| compound | Schottky barrier for electrons [eV], experimental |
|---|---|
| Si ((100) face, n-type, electrodeposited Co, ideality factor 1.34, with Co, 300 K) | 0.71 |
| Si ((001) face, laterally homogeneous, image-force corrected, with TiSi2) | 0.62 |
| GaN (film, 2.2e+16 carriers per cm³, homoepitaxial, ideality factor 1.01, with Ni) | 1.01 |
| SiC (6H, n-type, nanoscale contact to Pt-Ir alloy tip of unstated composition, contact area assumed) | 1.3 |
| Si (n-type Si, with Ni) | 0.65 |
| GaAs ((110) face, n-type, clean UHV-cleaved surface, after 370 C anneal, with Al, I-V) | 0.9 |
| Si (n-type, with Mg) | 0.55 |
| AgInSe2 (I-42d, chalcopyrite, effective barrier height, with Ni) | 0.6 |
| GaAs (n-type, 0.4 ML Ga interlayer, with Sb) | 0.88 |
| GaN (transferred CVD graphene contact, zero bias, with C) | 0.73 |
| Si ((111) face, n-type, chemically prepared surface with residual oxide, after aging, with Pb) | 0.41 |
| GaAs (n-type, sputtered amorphous alloy contact under Au, anneal state unclear, with Ta56Ir44) | 0.79 |
| Si ((111) face, n-type Si, hydrogen-passivated surface, degenerate n-type Bi2Se3, with Bi2Se3) | 0.31 |
| Si ((100) face, n-type Si, polycrystalline randomly oriented IrSi, with IrSi) | 0.922 |
| Si (n-type, with Cu) | 0.6 |
| Si (with PtSi) | 0.87 |
| Ga2O3 (C2/m, (-201) face, β, Pt/Au contact on bulk substrate, ideality factor 1.28, with Pt, 298 K) | 1.04 |
| Si (with Au) | 0.78 |
| GaAs (before heat treatment, ideality factor 1.04, with Pt, 298 K) | 0.95 |
| Si (n-type Si, with ErSi1.7) | 0.28 |
| Si ((100) face, n-type, with Pt2Si3) | 0.74 |
| CdSe (vacuum-cleaved, with Au) | 0.49 |
| GaAs ((110) face, with Cs) | 0.67 |
| SiC (P63mc, (0001) face, 4H, Ni annealed at 700 C, with Ni2Si) | 1.6 |
| ZnSe (n-type, with Al) | 0.64 |
| GaAs ((110) face, n-type, UHV-cleaved, annealed 10 min in N2 at 360 C or above, with Al) | 0.9 |
| GaAs (AlAs interlayer between GaAs and NiAl, lower diode, ideality factor 1.1, with NiAl) | 0.98 |
| GaP (n-type, with Al) | 1.14 |
| ZnO ((0001) face, remote oxygen plasma cleaned, ideality factor 1.3, with Pd) | 0.73 |
| Si (n-type, with TiN) | 0.488 |
| GaAs ((110) face, n-type, chemically etched surface, with Ni, 300 K) | 0.79 |
| Ga2O3 ((-201) face, β, with TiN) | 0.98 |